According to lab measurements, CaSO4(H2O)2 (gypsum, 298 K) has an elastic constant C22 of 65.2 GPa.
In the laboratory, KAlSi3O8 (microcline, 298 K) shows an elastic constant C22 of 169 GPa.
According to lab measurements, NH4LiSO4 (305.15 K) has an elastic constant C22 of 43.99 GPa.
According to lab measurements, Al2SiO5 (andalusite) has an elastic constant C22 of 289 GPa.
In the laboratory, Fe2SiO4 (550 K) shows an elastic constant C22 of 164.9 GPa.
According to lab measurements, Mg1.834Fe0.166SiO4 (olivine) has an elastic constant C22 of 198 GPa.
According to lab measurements, CaMg(SiO3)2 (monoclinic, unique axis along z) has an elastic constant C22 of 238 GPa.
According to lab measurements, Mg0.94Fe0.06SiO3 (orthorhombic pyroxene, 298 K) has an elastic constant C22 of 167 GPa.
In the laboratory, Mn2SiO4 (700 K) shows an elastic constant C22 of 154.2 GPa.
In the laboratory, MgSiO3 (orthorhombic perovskite, orthorhombic axes, Pbnm setting, 298 K) shows an elastic constant C22 of 525 GPa.
In the laboratory, BaSO4 (barite, 298 K) shows an elastic constant C22 of 78 GPa.
In the laboratory, CaMgSi2O6 (diopside, 298 K) shows an elastic constant C22 of 171 GPa.
In the laboratory, Ba2NaNb5O15 (orthorhombic mm2, constant electric field) shows an elastic constant C22 of 247 GPa.
In the laboratory, SiO2 (coesite, 298 K) shows an elastic constant C22 of 230 GPa.
In the laboratory, Mg1.82Fe0.18SiO4 (olivine, 298 K) shows an elastic constant C22 of 195.9 GPa.